{"formula": "La1.92Sr0.08CuO4 (powder)", "source": "experimental", "superconducting temperature [K]": 26.5}
{"formula": "Ta0.335Nb0.335Hf0.11Zr0.11Ti0.11 (Im-3m, bcc)", "source": "experimental", "superconducting temperature [K]": 7.8}
{"formula": "SrTiO3 (oxygen-deficient, reduced by vacuum annealing)", "source": "experimental", "superconducting temperature [K]": 0.28}
{"formula": "TmNi2B2C", "source": "experimental", "superconducting temperature [K]": 11}